Laboratory data

Experiment gives Fe (99.95% pure) a saturation magnetisation of 2.15 T. Experiments find that Fe3O4 (spinel, 298 K) has a saturation magnetisation of 0.603 T. Experiment gives Fe (Im-3m, film, bcc, approximate, sputtered film, plateau at low nitrogen flow, 298 K) a saturation magnetisation of 2.136 T. Experiment gives NdFeO3 (orthoferrite, weak net moment) a saturation magnetisation of 0.0062 T. Experiments find that Fe0.512Ni0.488 (50 wt% Ni, soft magnetic alloy) has a saturation magnetisation of 1.6 T. Experiments find that Fe86.9Ga9.9Ge3.2 (slow cooled from 1000 C) has a saturation magnetisation of 1.79 T. Experiment gives CuFe2O4 (0 K) a saturation magnetisation of 0.199 T. Experiments find that Fe0.748Al0.252 has a saturation magnetisation of 1.2 T. Experiments find that EuO (Fm-3m, NaCl type) has a saturation magnetisation of 2.38 T. Experiment gives Gd1.5Eu1.5Fe4.5Al0.5O12 (film) a saturation magnetisation of 0.0219 T. Experiments find that Eu1.9Gd1.1Al0.5Fe4.5O12 (garnet, 298 K) has a saturation magnetisation of 0.016 T. Experiments find that Gd2Co17 (R-3m, Th2Zn17 type, 298 K) has a saturation magnetisation of 0.73 T. Experiments find that Er2Eu1Ga0.7Fe4.3O12 (Ia-3d, film, garnet, LPE epitaxial film on (111) Gd3Ga5O12) has a saturation magnetisation of 0.0295 T. Experiment gives MnFe2O4 (spinel, 298 K) a saturation magnetisation of 0.515 T. Experiments find that Ni (Fm-3m, film, fcc, typical, obliquely evaporated recording film) has a saturation magnetisation of 0.503 T. Experiment gives BaFe12O19 (film, M-type hexaferrite, PLD film on (0001) sapphire) a saturation magnetisation of 0.44 T. Experiments find that Ni (soft wire, extrapolated to infinite field) has a saturation magnetisation of 0.588 T. Experiments find that Fe2O3 (powder, maghemite (γ), approximate, recording particles) has a saturation magnetisation of 0.503 T. Experiments find that CoFe2O4 (spinel) has a saturation magnetisation of 0.493 T. Experiment gives Ni3Mn (Pm-3m, Cu3Au type, ordered, annealed near 400 C, low temperature, approximate) a saturation magnetisation of 1.11 T. Experiments find that CuFe2O4 (film, spinel, as-sputtered in 50% Ar + 50% O2, 12 mTorr, along in film plane, 298 K) has a saturation magnetisation of 0.254 T. Experiments find that ZnO (film, 375 nm thick, pulsed laser deposited, maximum reported) has a saturation magnetisation of 0.00251 T. Experiments find that MgFe2O4 (spinel, 10% of Mg on tetrahedral sites, 298 K) has a saturation magnetisation of 0.14 T. Experiment gives Fe (extrapolated to 0 K, 0 K) a saturation magnetisation of 2.18 T. Experiment gives Ni (fcc, 300 K) a saturation magnetisation of 0.609 T. Experiment gives YFeO3 (orthorhombic perovskite, canted magnetic structure, 293 K) a saturation magnetisation of 0.0106 T. Experiment gives NiFe2O4 (trevorite) a saturation magnetisation of 0.339 T. Experiment gives EuO (0 K) a saturation magnetisation of 2.39 T. Experiment gives MgFe2O4 (293 K) a saturation magnetisation of 0.151 T. Experiments find that Ni (bulk sample) has a saturation magnetisation of 0.603 T. Experiments find that Fe (Im-3m, film, bcc, oblique-incidence evaporated, typical value) has a saturation magnetisation of 2.011 T. Experiment gives BaZnFe17O27 (P63/mmc, W-type, 293 K) a saturation magnetisation of 0.48 T.